Reported measurements

When P (yellow, specific gravity 60/60 F, 289 K) is measured, the density is 1.82 g/cm³.
When MnTiO3 (R-3, ilmenite) is measured, the density is 4.603 g/cm³.
When Cs2Mo3O10(H2O) (orthorhombic, X-ray density) is measured, the density is 4.02 g/cm³.
When InCl3 (298 K) is measured, the density is 3.46 g/cm³.
When La (hexagonal, 298 K) is measured, the density is 6.19 g/cm³.
When UO3 (β, monoclinic) is measured, the density is 8 g/cm³.
When Pb2CO3Cl2 (phosgenite) is measured, the density is 6.2 g/cm³.
Researchers measured MnSO4(H2O)5 (triclinic, specific gravity, 288 K) and found that its density is 2.103 g/cm³.
When LiNbO3 is measured, the density is 4.61 g/cm³.
When NaAlSi2O6 (C2/c, jadeite, specific gravity) is measured, the density is 3.24 g/cm³.
When CaSO4 (anhydrite, given as specific gravity) is measured, the density is 2.98 g/cm³.
Researchers measured KInP2S7 (calculated from X-ray cell) and found that its density is 2.686 g/cm³.
When Ni0.47Cu0.53 (wrought constantan, composition converted from weight percent) is measured, the density is 8.9 g/cm³.
Researchers measured Al2O3 (polycrystal, α, slurry-spun continuous fiber) and found that its density is 3.95 g/cm³.
When CaWO4 (phosphor) is measured, the density is 6.06 g/cm³.
Researchers measured Al2O3 (α, whisker) and found that its density is 3.9 g/cm³.
When SrFe0.5Re0.5O3 (perovskite, from unit-cell volume) is measured, the density is 6.992 g/cm³.
Researchers measured Na3BP2 (monoclinic, X-ray density) and found that its density is 1.696 g/cm³.
When NaNH4HPO4(H2O)4 is measured, the density is 1.544 g/cm³.
When Al2SiO5 (Pnnm, andalusite) is measured, the density is 3.15 g/cm³.
When NiAs (P63/mmc, niccolite, 298 K) is measured, the density is 7.775 g/cm³.
When Na2Ca(SO4)2 (glauberite, specific gravity) is measured, the density is 2.81 g/cm³.
Researchers measured NbSe2 and found that its density is 6.3 g/cm³.
When As4S4 (α) is measured, the density is 3.56 g/cm³.